Laboratory data

Researchers measured Ge (interface Fermi level above valence-band maximum, with Al) and found that its Schottky barrier for holes is 0.18 eV.

When C ((100) face, diamond, p-type, clean surface, 2 A Zr, with Zr) is measured, the Schottky barrier for holes is 0.7 eV.

When InP ((100) face, p-type, chemically etched surface, with Co, 300 K) is measured, the Schottky barrier for holes is 0.78 eV.

Researchers measured SiC (P63mc, (0001) face, 4H, p-type, with Ni) and found that its Schottky barrier for holes is 1.6 eV.